| composition | bulk modulus [GPa], measured |
|---|---|
| Mo (polycrystal, 298 K) | 260 |
| TiN (cubic) | 292 |
| KCl (isothermal, 450 K) | 15.2 |
| Hg (solid, isothermal) | 38.2 |
| MnO (Fm-3m, rocksalt (B1), Eulerian finite-strain fit, K' = 4.8) | 162 |
| Al2O3 (R-3c, powder, corundum, ruby) | 253 |
| NH4ClO4 (solid, isothermal, Birch-Murnaghan fit with K' = 11.0, FC-75 or NaCl medium, 298 K) | 12.7 |
| Ho (P63/mmc, hcp, 300 K) | 40.2 |
| Yb (298 K) | 14.6 |
| HfC (Fm-3m, rock salt, from measured single-crystal elastic constants) | 243 |
| Li (isothermal, 298 K) | 11.8 |
| K (isothermal) | 2.99 |
| (Mg0.85Fe0.11)2SiH0.16O4 (Fd-3m, hydrous ringwoodite (γ), hydrous, 1.0 wt% H2O, adiabatic, Voigt-Reuss-Hill average, 298 K) | 176 |
| Pd (cubic, from single-crystal elastic constants, 280 K) | 192.3 |
| NaBr (Fm-3m, rock salt, isothermal, from single-crystal constants, 300 K) | 19.35 |
| AlB12 (ceramic) | 200 |
| Nb (Im-3m, bcc) | 170 |
| SiO2 (quartz, isotropic average computed from measured single-crystal stiffnesses, natural quartz, 298 K) | 37.7 |
| CsBr (Pm-3m, CsCl structure, adiabatic, 300 K) | 15.91 |
| Au (isothermal, 298 K) | 173.2 |
| NaNO3 (nitratine) | 25.8 |
| MgO (Fm-3m, polycrystal, periclase, adiabatic, 298 K) | 162.4 |
| NaI | 15.1 |
| In (tetragonal, Reuss value from single-crystal elastic constants, 298 K) | 41.6 |